In the laboratory, SiO2 (amorphous, at 6 GHz, rectangular cavity, 298 K) shows a static permittivity of 3.7.
According to lab measurements, H2O (ice, 243 K) has a static permittivity of 99.
According to lab measurements, Si3N4 (ceramic, at 1 MHz, 298 K) has a static permittivity of 7.
According to lab measurements, CsH2AsO4 (tetragonal, along c) has a static permittivity of 34.